Laboratory data

LiFe0.7Mn0.3PO4 (at 589 nm, triphylite, least principal value) by measurement -> refractive index 1.694
InN (3e+20 carriers per cm³, at 659.5 nm, wurtzite, heavily doped, 300 K) by measurement -> refractive index 3.12